compound, source, cohesive energy [kJ/mol]
Am (enthalpy of atomisation), measured, 284
"Pd (fcc, standard enthalpy of atomization at 298 K, 298 K)", measured, 372.4
"Pd (enthalpy of atomisation at 298.15 K, 298 K)", measured, 373.2
"In (enthalpy of atomisation at 298 K, 298 K)", measured, 244
"Be (atomization enthalpy at 298 K, not 0 K, 298 K)", measured, 324
"Pd (atomisation enthalpy at 298 K, from standard state, 298 K)", measured, 376.6
K (enthalpy of formation of the gaseous atom), measured, 90.14
"Li (enthalpy of atomization at 298 K, 298 K)", measured, 162
"Pu (atomisation enthalpy at 298 K, from standard state, 298 K)", measured, 364.4
Si (atomisation enthalpy from standard state), measured, 450
"Cu (ccp, heat of atomization at 298 K, 298 K)", measured, 339
"Te (atomisation enthalpy at 298 K, from standard state, 298 K)", measured, 193
"Rb (enthalpy of atomization at 298 K, 298 K)", measured, 82.2
"Ba (enthalpy of atomization at 25 C, 298 K)", measured, 176
"Tl (P63/mmc, hcp)", measured, 180.87
Tc (heat of atomization), measured, 678
"Cr (standard enthalpy of atomization at 298 K, 298 K)", measured, 397
Ta (standard enthalpy of atomization), measured, 782
V (heat of atomization), measured, 502
"AlAs (F-43m, zincblende, atomization enthalpy from thermochemical data, 298 K)", measured, 774
"P (standard sublimation enthalpy, 298 K)", measured, 316.5
Pd (enthalpy of atomization), measured, 377
"Rh (standard atomisation enthalpy at 298 K, 298 K)", measured, 556
Te (atomisation enthalpy), measured, 197